[experimental] Fe0.7Ni0.3 (polycrystal, chemical interdiffusion coefficient, for Ni, 1193 to 1573 K): diffusion prefactor D0 = 0.121 cm²/s
[experimental] Fe (α, for Mn, 973 to 1033 K): diffusion prefactor D0 = 1.5 cm²/s
[experimental] Fe3C (cementite, approximate fit to combined published data, for C): diffusion prefactor D0 = 0.018 cm²/s
[experimental] Au0.5Zn0.5 (β′ (ordered), for Au, 701 to 923 K): diffusion prefactor D0 = 0.33 cm²/s
[experimental] U (Im-3m, γ, for Co, 1053 to 1353 K): diffusion prefactor D0 = 0.00035 cm²/s
[experimental] Pt (fcc, dilute limit, for H): diffusion prefactor D0 = 0.006 cm²/s
[experimental] Cu2O (oxygen pressure 0.1 Torr, for Cu, 1073 to 1323 K): diffusion prefactor D0 = 0.12 cm²/s
[experimental] U (Im-3m, γ, for Fe, 1053 to 1353 K): diffusion prefactor D0 = 0.00027 cm²/s
[experimental] Si (polycrystal, substitutional dopant, for Ga): diffusion prefactor D0 = 0.494 cm²/s
[experimental] Fe (α, for C, 308 to 1073 K): diffusion prefactor D0 = 0.02 cm²/s
[experimental] PbTe (p-type, for Sn, 773 to 1073 K): diffusion prefactor D0 = 0.031 cm²/s
[experimental] CdSe (for Se): diffusion prefactor D0 = 0.0026 cm²/s
[experimental] Zr (polycrystal, for S, 870 to 1080 K): diffusion prefactor D0 = 8.9 cm²/s
[experimental] Si (low-concentration P, intrinsic thermal diffusion, for P): diffusion prefactor D0 = 3.85 cm²/s
[experimental] KCl (high temperature, for K): diffusion prefactor D0 = 16.1 cm²/s
[experimental] Pd (low hydrogen concentration, for T): diffusion prefactor D0 = 0.0072 cm²/s
[experimental] Be (for Be, along c): diffusion prefactor D0 = 0.62 cm²/s
[experimental] Fe0.4Pd0.6 (polycrystal, for Pd, 1373 to 1523 K): diffusion prefactor D0 = 0.79 cm²/s
[experimental] MgO (for Fe, 1273 to 2123 K): diffusion prefactor D0 = 8.83e-05 cm²/s
[experimental] Si (neutral-vacancy term, intrinsic, for B): diffusion prefactor D0 = 0.037 cm²/s
[experimental] FeO (Fm-3m, polycrystal, wüstite, for Fe, 970 to 1270 K): diffusion prefactor D0 = 0.014 cm²/s
[experimental] Zn0.9943Ag0.0057 (for Zn, along c, 593 to 688 K): diffusion prefactor D0 = 0.14 cm²/s
[experimental] Cu0.798Sn0.202 (β, for Sn, 813 to 1008 K): diffusion prefactor D0 = 0.035 cm²/s
[experimental] Si (for Ga): diffusion prefactor D0 = 0.374 cm²/s